- CuTe (Pmmn, at 580 nm, vulcanite, R2, higher-reflectance polarisation): reflectance (measured) 73.1 %
- PbSe (at 45000 nm, free-carrier reflection minimum, wavelength approximate): reflectance (measured) 11 %
- TiO2 (P42/mnm, at 625 nm, rutile, natural mineral, unpolarised light, mean over grains): reflectance (measured) 20.9 %
- Al (film, at 590.4 nm, evaporated in ultrahigh vacuum, unoxidized, composite data, 298 K): reflectance (measured) 91.8 %